Measured properties

In the laboratory, Si (transport (conductivity) effective mass, 298 K) shows a hole mass of 0.386 m_e.
According to lab measurements, InAs (F-43m, zincblende, heavy holes) has a hole mass of 0.6 m_e.
According to lab measurements, Si (diamond structure, heavy holes) has a hole mass of 0.537 m_e.
According to lab measurements, InSb (heavy holes) has a hole mass of 0.42 m_e.
In the laboratory, InSb (mean over directions, heavy holes) shows a hole mass of 0.4 m_e.
In the laboratory, Mg3Sb2 (approximate) shows a hole mass of 0.57 m_e.
In the laboratory, GaSb (parallel component, heavy holes) shows a hole mass of 0.26 m_e.
According to lab measurements, In0.5Ga0.5As (heavy holes) has a hole mass of 0.45 m_e.